Task: give the experimental result for Fe (Fm-3m, γ, fcc, 1189 K).
Answer: unit cell a = 3.654 Å

Task: give the experimental result for Ir3Sn7 (cubic).
Answer: unit cell a = 9.36 Å

Q: What unit cell has been measured for K8Yb3(Si6O16)2(OH) (triclinic cell)?
A: a = 6.808 Å, b = 11.434 Å, c = 11.449 Å.

Q: What unit cell has been measured for MgB2 (film, film on MgO(111))?
A: a = 3.1 Å, c = 3.53 Å.

Q: What unit cell has been measured for Cu3AsSe4 (298 K)?
A: a = 5.57 Å, c = 10.957 Å.

Task: give the experimental result for Fe2SiO4 (Fd-3m, spinel, 658 K).
Answer: unit cell a = 8.264 Å

Task: give the experimental result for CoB (orthorhombic).
Answer: unit cell a = 3.948 Å, b = 5.243 Å, c = 3.037 Å

Q: What unit cell has been measured for Ca(NH4)2(HPO4)2(H2O) (swaknoite)?
A: a = 20.959 Å, b = 7.403 Å, c = 6.478 Å.

Q: What unit cell has been measured for Ag6B10S18?
A: a = 21.663 Å, b = 21.639 Å, c = 16.572 Å.

Task: give the experimental result for KPb1.5ZnCu6O2(SeO3)2Cl10 (prewittite).
Answer: unit cell a = 9.132 Å, b = 19.415 Å, c = 13.213 Å

Task: give the experimental result for MgY2S4 (MnY2S4 type).
Answer: unit cell a = 12.6 Å, b = 12.73 Å, c = 3.77 Å

Task: give the experimental result for Ni10P3Sn5 (powder, T3, triclinic Ni10P3Sn5 type).
Answer: unit cell a = 6.464 Å

Q: What unit cell has been measured for Ba0.95Ca0.05Ti0.95Zr0.01Sn0.04O3 (orthorhombic perovskite, coexists with tetragonal phase, 298 K)?
A: a = 4.019 Å, b = 5.649 Å, c = 5.71 Å.

Task: give the experimental result for RbCsMn2Cl6 (P63/mmc, powder).
Answer: unit cell a = 14.418 Å, c = 12.017 Å

Task: give the experimental result for Sr2Fe1.5Cr0.5O5 (Pm-3m, cubic, disordered oxygen vacancies).
Answer: unit cell a = 3.945 Å

Task: give the experimental result for AgGaSe2 (I-42d, chalcopyrite).
Answer: unit cell a = 5.96 Å

Q: What unit cell has been measured for CuInS1.5Se0.5 (F-43m, film, sphalerite, cubic sphalerite subcell, spray pyrolysis)?
A: a = 5.61 Å.

Task: give the experimental result for V3O5 (monoclinic).
Answer: unit cell a = 9.98 Å, c = 9.835 Å

Q: What unit cell has been measured for BaFe4Sb12 (Im-3, filled skutterudite)?
A: a = 9.2 Å.

Task: give the experimental result for Nd (Im-3m, β, bcc, high-temperature phase, stable above 1135 K).
Answer: unit cell a = 4.13 Å

Task: give the experimental result for Ba2NaNb5O15 (orthorhombic).
Answer: unit cell a = 17.59 Å, b = 17.62 Å, c = 7.99 Å

Task: give the experimental result for Al3(PO4)2(OH)2F(H2O)5 (fluorwavellite, orthorhombic).
Answer: unit cell a = 9.631 Å, b = 17.373 Å, c = 6.995 Å

Task: give the experimental result for Pb3Bi2S6 (lillianite, synthetic).
Answer: unit cell a = 13.5 Å, b = 20.7 Å

Q: What unit cell has been measured for FeS (tetragonal)?
A: a = 3.674 Å, c = 5.033 Å.